Values from experiment

composition	magnetic anisotropy constant (lab-measured) [MJ/m³]
PtCo (P4/mmm, ordered CuAu type, ordered phase, easy axis c, approximate value)	5
BaNi0.5Zn0.5Fe17O27 (W-type hexaferrite)	0.16
Co81Cr19 (P63/mmc, film, hcp, 200 nm thick film, 298 K)	0.131
Mn2Ga (I4/mmm, film, D0_22, uniaxial Ku, on MgO (001), grown at 500 C, 300 K)	1.1
Co (P63/mmc, hcp, K1, uniaxial, easy axis c, 300 K)	0.41
Co0.04Fe1.96O3 (γ)	0.1
Gd2Fe14B	0.58
Co65Cr20Pt15	0.25
Co0.01Fe2.99O4 (K1, 300 K)	0
Lu2Fe14B (P42/mnm, 4.2 K)	0.94
FeCo (K1, atomically disordered)	-0.02
Y2Co17 (uniaxial K1)	-0.34
Ni0.587Fe0.413 (cooled at 1.2 C/h, more nearly ordered, 298 K)	-0.00035
Co (P63/mmc, hcp, uniaxial K1, 298 K)	0.41
Mn0.38Ni0.39Fe2.23O4 (K1, 290 K)	-0.0044
MnBi (low temperature phase, 300 K)	1.6
Ni0.796Fe0.204 (cooled at 1.2 C/h, more nearly ordered, 298 K)	-0.0013
Ni0.3Zn0.45Fe2.25O4 (88 K)	-0.016
Yb3Fe5O12 (298 K)	-0.0008
Co0.649Ni0.351 (K1; composition converted from mass %, 293 K)	-0.0258
FePt (P4/mmm, L1_0, uniaxial Ku)	6.6
Fe0.2Co0.15Ni0.65 (K1, 295 K)	0.00091
Mn1.6Fe1.4O4 (88 K)	-0.0145
Fe3O4 (K1, 200 K)	-0.0135
MgFe2O4	-0.0025
Ni0.9607V0.0393 (K1, 298 K)	-0.00028
Co (K1, approximate)	0.53
Fe (bcc, K1)	0.046